Values from experiment

In the laboratory, HgGa2S4 (I-4, thiogallate, indirect, optical, 300 K) shows a band gap of 2.79 eV.